PtGe₂ is a metal ($E_g$ = 0 eV). UPt₂ is a metal ($E_g$ = 0 eV).